Experimental results

According to lab measurements, SnVSe3 (powder, misfit layer) has a unit cell of c = 24.2 Å.
According to lab measurements, La0.85Sr0.15FeO3 (powder) has a unit cell of a = 5.54 Å, b = 7.84 Å, c = 5.54 Å.
According to lab measurements, Cs2LiSmBr6 (Fm-3m, elpasolite (cubic K2NaAlF6 type)) has a unit cell of a = 11.13 Å.
In the laboratory, Ge6Li11 shows a unit cell of a = 4.38 Å, b = 24.55 Å, c = 10.64 Å.
According to lab measurements, CuHo3SiS7 (hexagonal) has a unit cell of c = 5.66 Å.
In the laboratory, NdCo4B (P6/mmm, CeCo4B type, 298 K) shows a unit cell of c = 6.88 Å.
According to lab measurements, SiV3 (Pm-3n, A15, with 0.4% Fe, Mn) has a unit cell of a = 4.72 Å.
According to lab measurements, CoBe5 (UNi5 type) has a unit cell of a = 5.85 Å.
In the laboratory, BaCa(CO3)2 (barytocalcite) shows a unit cell of a = 8.15 Å, b = 5.22 Å, c = 6.58 Å.
According to lab measurements, FeO (Fm-3m, wustite) has a unit cell of a = 4.31 Å.
According to lab measurements, Al71Co14.5Ni14.5 (PD1 pseudo-decagonal approximant, nominal composition, 298 K) has a unit cell of a = 37.3 Å, b = 38.8 Å, c = 4.1 Å.
In the laboratory, Co2TiAl (Fm-3m, L2_1) shows a unit cell of a = 5.85 Å.